Experimental results

| composition | vacancy formation energy [kcal/mol], measured |
|---|---|
| Zn | 12 |
| Ag | 25 |